{"formula": "SiC (P63mc, 4H, acceptor, Ti3+, cubic Si site, Ti-implanted epilayer, for Ti)", "source": "lab-measured", "defect level below the conduction band [meV]": 160}
{"formula": "Si (donor, excited state 3p0, for As)", "source": "lab-measured", "defect level below the conduction band [meV]": 5.5}
{"formula": "GaP (isoelectronic electron trap on P site, for N)", "source": "lab-measured", "defect level below the conduction band [meV]": 10}
{"formula": "CdTe (zincblende, donor, Cd site, 1s ground state, for In)", "source": "lab-measured", "defect level below the conduction band [meV]": 14}
{"formula": "SiC (P63mc, 6H, donor, hexagonal site, for N)", "source": "lab-measured", "defect level below the conduction band [meV]": 85}
{"formula": "ZnO (donor, dilute limit, for Ga)", "source": "lab-measured", "defect level below the conduction band [meV]": 55}
{"formula": "SiC (P63mc, 6H, donor, cubic sites, N_D 7.8e18 cm-3, for N)", "source": "lab-measured", "defect level below the conduction band [meV]": 101}
{"formula": "CdTe (donor, Te site, for I)", "source": "lab-measured", "defect level below the conduction band [meV]": 14.8}
{"formula": "Si (donor, excited state 2p0, for P)", "source": "lab-measured", "defect level below the conduction band [meV]": 11.5}
{"formula": "ZnO (film, donor, from donor to valence-band emission, tentative assignment, for Zn interstitial, 10 K)", "source": "lab-measured", "defect level below the conduction band [meV]": 41.9}
{"formula": "SiC (P63mc, 6H, donor, cubic Si site, for P)", "source": "lab-measured", "defect level below the conduction band [meV]": 130}
{"formula": "Ge (substitutional donor, +/0, for P)", "source": "lab-measured", "defect level below the conduction band [meV]": 12.9}
{"formula": "GaP (donor, interstitial Li, Ga-type (series A), low temperature, for Li)", "source": "lab-measured", "defect level below the conduction band [meV]": 56}
{"formula": "GaP (donor, P site, optical ionization, for Te)", "source": "lab-measured", "defect level below the conduction band [meV]": 96.2}
{"formula": "ZnSe (zincblende, donor, Zn site, 1s ground state, for Ga)", "source": "lab-measured", "defect level below the conduction band [meV]": 27.9}
{"formula": "GaN (film, donor, Ga site, thermal activation energy, for Si)", "source": "lab-measured", "defect level below the conduction band [meV]": 30}
{"formula": "GaAs (shallow donor, 1s ground state, for S)", "source": "lab-measured", "defect level below the conduction band [meV]": 6.1}